Measured properties

- SmFeO3 (Pnma, orthorhombic): density (lab-measured) 7.26 g/cm³
- Ni (polycrystal, annealed, 99.99% Ni, from specific gravity): density (lab-measured) 8.91 g/cm³